Forbidden gap
- Na2MnGe2Se6: 1.93 eV
- germanium selenide: 1.16 eV